{"formula": "La2Ni2O5 (slight oxygen excess, refined as LaNiO2.56)", "source": "measured", "unit cell": "a = 7.843 Å, b = 7.799 Å, c = 7.472 Å"}
{"formula": "Fe3Sn2 (R-3m, rhombohedral)", "source": "measured", "unit cell": "a = 5.344 Å, c = 19.845 Å"}
{"formula": "Cu5Cd8 (I-43m, gamma-brass type)", "source": "measured", "unit cell": "a = 9.589 Å"}
{"formula": "YBa2Cu3O7 (orthorhombic)", "source": "measured", "unit cell": "b = 3.87 Å, c = 11.666 Å"}
{"formula": "BaCu2P4", "source": "measured", "unit cell": "b = 18.973 Å, c = 10.244 Å"}
{"formula": "HgF2 (Fm-3m, fluorite, 298 K)", "source": "measured", "unit cell": "a = 5.537 Å"}
{"formula": "Na3Ca3AlP4 (hexagonal, 200 K)", "source": "measured", "unit cell": "a = 9.165 Å, c = 7.027 Å"}
{"formula": "HgIn2Te4 (I-4, defect chalcopyrite, 298 K)", "source": "measured", "unit cell": "a = 6.17 Å, c = 12.3 Å"}
{"formula": "MnSb (hexagonal)", "source": "measured", "unit cell": "a = 4.12 Å, c = 5.784 Å"}
{"formula": "K2ZrSi2O7 (khibinskite, natural mineral)", "source": "measured", "unit cell": "a = 19.22 Å, b = 14.1 Å, c = 11.1 Å"}
{"formula": "CrB2 (P6/mmm, AlB2 type)", "source": "measured", "unit cell": "a = 2.97 Å, c = 3.074 Å"}
{"formula": "Cu3Si (P-3m1, trigonal P-3m1)", "source": "measured", "unit cell": "a = 4.052 Å, c = 7.321 Å"}
{"formula": "Au60.3Sn24.6Yb15.1 (2/1 approximant, Tsai-type)", "source": "measured", "unit cell": "a = 24.28 Å"}
{"formula": "SiO2 (tridymite, orthorhombic)", "source": "measured", "unit cell": "a = 8.75 Å, b = 5.052 Å, c = 8.27 Å"}
{"formula": "NaYTiO4 (tetragonal)", "source": "measured", "unit cell": "a = 3.77 Å, c = 12.2 Å"}
{"formula": "Ce0.94Gd0.024Sc3.027(BO3)4 (composition refined in R32; space group listed as P321)", "source": "measured", "unit cell": "a = 9.778 Å, c = 7.944 Å"}
{"formula": "Na1.28Ca4.18Mg0.18Al10.30Si25.71O72(H2O)34 (stilbite)", "source": "measured", "unit cell": "a = 13.64 Å, b = 18.24 Å, c = 11.27 Å"}
{"formula": "TlCu7Se4 (crookesite)", "source": "measured", "unit cell": "a = 10.435 Å, c = 3.954 Å"}
{"formula": "LiMnO2 (orthorhombic o-LiMnO2, setting with c shortest axis; 7.1% Li/Mn site exchange)", "source": "measured", "unit cell": "a = 4.578 Å, b = 5.749 Å, c = 2.805 Å"}
{"formula": "MgTe (P63mc, wurtzite, 298 K)", "source": "measured", "unit cell": "a = 4.54 Å, c = 7.39 Å"}
{"formula": "Ca2FeOsO6 (rock-salt-ordered double perovskite)", "source": "measured", "unit cell": "a = 5.4 Å, b = 5.496 Å, c = 7.682 Å"}
{"formula": "Sn2P2Se6 (monoclinic)", "source": "measured", "unit cell": "c = 11.718 Å"}
{"formula": "SrGa2 (P6/mmm, AlB2 type)", "source": "measured", "unit cell": "a = 4.344 Å, c = 4.732 Å"}
{"formula": "FeCr2Se4 (monoclinic, NiAs-related)", "source": "measured", "unit cell": "a = 6.242 Å"}